Measured properties

ZrB2 by measurement -> shear modulus 205 GPa
Fe2SiO4 (300 K) by measurement -> shear modulus 51 GPa
Ni by measurement -> shear modulus 77.8 GPa
Te (291 K) by measurement -> shear modulus 15.7 GPa
KI (Fm-3m) by measurement -> shear modulus 5.5 GPa
Al (polycrystal, 293 K) by measurement -> shear modulus 26 GPa
SiO2 (amorphous, fused silica) by measurement -> shear modulus 32.4 GPa
CaO (Fm-3m, B1) by measurement -> shear modulus 80.59 GPa
Cu0.805Zn0.195 (α (fcc), 80-20 brass by weight, annealed, 293 K) by measurement -> shear modulus 44 GPa
Mn by measurement -> shear modulus 79.5 GPa
ZnO (polycrystal, 298 K) by measurement -> shear modulus 45.6 GPa
NaCl (single-crystal shear modulus) by measurement -> shear modulus 12.8 GPa
Ni by measurement -> shear modulus 76 GPa
Fe (α) by measurement -> shear modulus 83 GPa
Cu (approximate rounded engineering value) by measurement -> shear modulus 45 GPa
Ni (99.7% purity, 473 K) by measurement -> shear modulus 76 GPa
Ni (average of experimental values, 298 K) by measurement -> shear modulus 79.28 GPa
SiO2 (amorphous, fused quartz) by measurement -> shear modulus 32 GPa
Si3N4 (ceramic, hot-pressed) by measurement -> shear modulus 123 GPa
Mg2SiO4 (forsterite, Voigt-Reuss-Hill average, 298 K) by measurement -> shear modulus 80.5 GPa
RbCl (polycrystal, cubic, polycrystal average from single-crystal data, 293 K) by measurement -> shear modulus 7.5 GPa
Th by measurement -> shear modulus 31 GPa
Cu (300 K) by measurement -> shear modulus 48.5 GPa
Nd by measurement -> shear modulus 16.5 GPa
Cu (polycrystal, annealed electrolytic copper, 293 K) by measurement -> shear modulus 46.4 GPa
Fe3O4 (Fd-3m, magnetite, inverse spinel, Voigt-Reuss-Hill average from single-crystal constants) by measurement -> shear modulus 60.3 GPa
TiC by measurement -> shear modulus 184 GPa
Ti (polycrystal, commercially pure, 99.5% Ti, annealed, 298 K) by measurement -> shear modulus 39 GPa
Al by measurement -> shear modulus 25.94 GPa
Cd (cast) by measurement -> shear modulus 24.03 GPa
MgSiO3 (perovskite, 298 K) by measurement -> shear modulus 185 GPa
CdSe by measurement -> shear modulus 15.3 GPa